[measured] GaAs (acceptor, for Si): defect level above the valence band = 35 meV
[measured] GaN (film, acceptor, thermal ionisation energy, annealed p-type film with 3.8e17 cm-3 holes, for Mg, 77 to 318 K): defect level above the valence band = 142 meV
[measured] CuInS2 (film, acceptor, for Cu vacancy): defect level above the valence band = 75 meV
[measured] Ge (acceptor, dislocation-free hydrogen-grown crystal, for divacancy-hydrogen complex (V2H)): defect level above the valence band = 80 meV
[measured] GaAs (double acceptor, neutral charge state, attributed to Ga on As site, for Ga antisite): defect level above the valence band = 78 meV
[measured] ZnSe (acceptor, ion-implanted, from free-to-acceptor emission, for Li, 77 K): defect level above the valence band = 110 meV
[measured] CdTe (acceptor complex, tentative assignment, for Cd vacancy-2Al complex): defect level above the valence band = 52 meV
[measured] Ge (substitutional acceptor, for Ga): defect level above the valence band = 11 meV
[measured] SiC (F-43m, 3C, acceptor, approximate, from N-Al pair spectra, for Al): defect level above the valence band = 270 meV
[measured] CuInS2 (film, acceptor, for Cu vacancy): defect level above the valence band = 70 meV
[measured] Ge (substitutional Cu acceptor, 0/- transition, enthalpy, for Cu): defect level above the valence band = 41 meV
[measured] CuInSe2 (I-42d, chalcopyrite, acceptor, for Cu on In antisite): defect level above the valence band = 100 meV
[measured] GaAs (acceptor, Ga site, for Be): defect level above the valence band = 30 meV
[measured] InP (acceptor, P site, for C): defect level above the valence band = 41 meV
[measured] Ge (singly ionized double acceptor Hg-, for Hg, 10 K): defect level above the valence band = 230 meV
[measured] ZnTe (acceptor, cation site, for Li): defect level above the valence band = 58 meV
[measured] CdTe (acceptor, for P): defect level above the valence band = 68 meV
[measured] GaN (film, 5e+17 carriers per cm³, acceptor, NA 1.8e19, ND 3.8e17 cm-3, for Mg): defect level above the valence band = 190 meV
[measured] GaAs (shallow acceptor ground state, low temperature, for C): defect level above the valence band = 27 meV
[measured] InSb (acceptor, first level (singly ionized), for Ag): defect level above the valence band = 27 meV
[measured] Ge (acceptor, ground-state ionization energy, for B): defect level above the valence band = 11 meV
[measured] GaN (film, acceptor, thermal ionisation energy, annealed p-type film, for Mg, 77 to 318 K): defect level above the valence band = 142 meV
[measured] ZnTe (acceptor, anion site, for As): defect level above the valence band = 73 meV
[measured] GaN (film, acceptor, ionization energy, Ca implanted and annealed, for Ca): defect level above the valence band = 169 meV
[measured] InP (shallow acceptor binding energy, for Zn): defect level above the valence band = 43 meV
[measured] Si (acceptor, thermal ionisation energy, for Zn): defect level above the valence band = 316 meV
[measured] Al0.21Ga0.79As (acceptor, for Si): defect level above the valence band = 53 meV
[measured] ZnSe (acceptor, Zn site, approximate, for Na): defect level above the valence band = 114 meV
[measured] CdS (acceptor, Cd site, for Li): defect level above the valence band = 165 meV
[measured] Si (acceptor, optical ionisation energy, for Tl): defect level above the valence band = 246 meV
[measured] GaAs (acceptor, for Be, 5 K): defect level above the valence band = 28 meV
[measured] SiC (4H, acceptor, for B, 300 K): defect level above the valence band = 285 meV